Measurements on Zr0.85Ca0.15O1.85 (ZrO2 stabilised with 15 mol% CaO, for Zr) yield an activation energy of diffusion of 93 kcal/mol. By experiment, one obtains for Hf (Im-3m, polycrystal, β, for Hf, 2068 to 2268 K) an activation energy of diffusion of 38.7 kcal/mol. Measurements on SiO2 (amorphous, oxygen gas diffusion, for O, 1198 to 1498 K) yield an activation energy of diffusion of 71.2 kcal/mol. By experiment, one obtains for Fe (for Fe) an activation energy of diffusion of 57.3 kcal/mol.